Values from experiment

composition	thermal conductivity (experimental) [W/(m K)]
SrTiO3 (lattice part, approximate, 1000 K)	5
W (1800 K)	105